| Material | E_g (eV) |
|---|---|
| Rb2Au2Cd2S4 | 2.81 |
| Cs2Au2Br6 | 1.6 |